Th (298 K) by measurement -> heat capacity 27.34 J/(mol K)
Np by measurement -> heat capacity 29.4 J/(mol K)
Se (crystalline, 0.2 wt% Te impurity, 296.5 K) by measurement -> heat capacity 24.9 J/(mol K)
Sn (I41/amd, white tin, 298.15 K) by measurement -> heat capacity 26.15 J/(mol K)
Sm (rhombohedral) by measurement -> heat capacity 28.6 J/(mol K)
Zn (293 K) by measurement -> heat capacity 25.32 J/(mol K)
ZnS (298 K) by measurement -> heat capacity 45.19 J/(mol K)
CsBr (298.15 K) by measurement -> heat capacity 52.18 J/(mol K)